Measured properties

ThO2 (Fm-3m, fluorite, 298 K) by measurement -> pressure derivative of the bulk modulus 5
EuBa2Cu3O6.5 (minority-phase crystallite, oxygen deficiency about 0.5) by measurement -> pressure derivative of the bulk modulus 1.4
Mg2SiO4 (polycrystal, wadsleyite (β), hydrous, 0.73 wt% H2O; adiabatic; third-order finite strain fit) by measurement -> pressure derivative of the bulk modulus 4.8
KMgF3 (Pm-3m, cubic perovskite, adiabatic) by measurement -> pressure derivative of the bulk modulus 5
Xe (Fm-3m, fcc) by measurement -> pressure derivative of the bulk modulus 5.5
Cu (Fm-3m, fcc) by measurement -> pressure derivative of the bulk modulus 5.3
W (isothermal, 298 K) by measurement -> pressure derivative of the bulk modulus 4.5
Fe3C (300 K) by measurement -> pressure derivative of the bulk modulus 5.9
CsI (powder, isothermal) by measurement -> pressure derivative of the bulk modulus 5.5
SiO2 (α-quartz) by measurement -> pressure derivative of the bulk modulus 6.2
Si (Fm-3m, fcc, high-pressure phase, extrapolated to zero pressure) by measurement -> pressure derivative of the bulk modulus 4.2
K (isothermal, 298 K) by measurement -> pressure derivative of the bulk modulus 4
C (Fd-3m, diamond) by measurement -> pressure derivative of the bulk modulus 4
GaSb by measurement -> pressure derivative of the bulk modulus 4.5
NaBr (Fm-3m, rock salt, adiabatic modulus, 295 K) by measurement -> pressure derivative of the bulk modulus 5.3
Li (isothermal, 298 K) by measurement -> pressure derivative of the bulk modulus 3.5
Mg3Al2Si3O12 (garnet, adiabatic derivative of adiabatic modulus, corrected from isothermal) by measurement -> pressure derivative of the bulk modulus 4.2
SrTiO3 (cubic perovskite) by measurement -> pressure derivative of the bulk modulus 5.8
Co (Rydberg-Vinet fit, updated ruby pressure scale, 300 K) by measurement -> pressure derivative of the bulk modulus 4.4
Cd0.52Zn0.48Te by measurement -> pressure derivative of the bulk modulus 4.2